Cu2GeSe3
Bandgap: 0.78 eV

Ga4SnSe7
Bandgap: 2.55 eV